| formula | unit cell, lab-measured |
|---|---|
| Cd3P2 (P42/nmc, D5_9) | a = 8.74 Å, c = 12.28 Å |